Laboratory data

Co0.1Mn0.9Fe2O4 (spinel, nominal composition) by measurement -> Curie temperature 575 K
Fe0.35Ni0.20Pt0.45 (P4/mmm, film, L1_0) by measurement -> Curie temperature 580 K
Dy (α', mean of cooling and warming) by measurement -> Curie temperature 90.5 K
Fe0.856Zn0.144 (polycrystal, bcc) by measurement -> Curie temperature 957 K
LuFe10Cr2 (I4/mmm, ThMn12 type) by measurement -> Curie temperature 450 K
EuO (Fm-3m, rock salt, undoped, insulating) by measurement -> Curie temperature 69 K
Ni0.6Pt0.4 by measurement -> Curie temperature 213 K
EuFe2P2 (I4/mmm, ThCr2Si2 type) by measurement -> Curie temperature 27 K
Fe3C (cementite, DO11) by measurement -> Curie temperature 483 K
Ni50Mn35.5In14.5 (polycrystal, martensite, ribbon annealed 10 min at 1098 K) by measurement -> Curie temperature 207 K
NiFe2O4 by measurement -> Curie temperature 860 K
FeCr2O4 by measurement -> Curie temperature 69 K
NiMnSb by measurement -> Curie temperature 728 K
TbCo3B2 by measurement -> Curie temperature 28 K
Co4P (amorphous) by measurement -> Curie temperature 620 K
MnB (Pnma, FeB type) by measurement -> Curie temperature 573 K
CePd0.1Ni0.9 (magnetic transition, inhomogeneous Ce environments) by measurement -> Curie temperature 6.3 K
BaFe12O19 (P63/mmc, M structure (magnetoplumbite)) by measurement -> Curie temperature 723 K
Fe90Sc10 (amorphous) by measurement -> Curie temperature 104 K
Ni2Mn0.75Cu0.25Ga (coincides with martensitic transition) by measurement -> Curie temperature 317 K
Ce0.8Nd0.2Al2 (in 19 kOe field) by measurement -> Curie temperature 12 K
Ho(OH)3 by measurement -> Curie temperature 2.55 K
Sr2FeMoO6 (I4/m) by measurement -> Curie temperature 450 K
La0.7Ca0.3MnO3 by measurement -> Curie temperature 270 K